Laboratory data

By experiment, one obtains for Na6.96Ag1.04Ge4Se10 (monoclinic) a monoclinic angle β of 105.55 °.
Measurements on (NH4)2HAsO4 (monoclinic) yield a monoclinic angle β of 113 °.
Measurements on CaCuP2O7 (form I, alpha-Ca2P2O7 type) yield a monoclinic angle β of 91.356 °.
Measurements on RbPO3 (powder, II) yield a monoclinic angle β of 82.5 °.
Measurements on MnBr2(H2O)4 (monoclinic, 298 K) yield a monoclinic angle β of 99.6 °.
Measurements on SrAl(OH)F4(H2O) (tikhonenkovite) yield a monoclinic angle β of 102.43 °.
Measurements on ZnSO4(H2O)6 (monoclinic) yield a monoclinic angle β of 98.45 °.
Measurements on Mg3Si4O10(OH)2 (talc, 2M1) yield a monoclinic angle β of 99.5 °.
By experiment, one obtains for Ca6Si6O17(OH)2 (xonotlite, P2/c setting) a monoclinic angle β of 90 °.
By experiment, one obtains for CaFe3Si2O8(OH) (ilvaite, monoclinic) a monoclinic angle β of 90.209 °.
By experiment, one obtains for Cs11Rb2O3 (223 K) a monoclinic angle β of 108.94 °.
Measurements on RbMnF4 (monoclinic, 298 K) yield a monoclinic angle β of 90.775 °.